Measured properties

When CaSO4(H2O)0.5 (bassanite, monoclinic I-centred) is measured, the unit cell is c = 12.6 Å.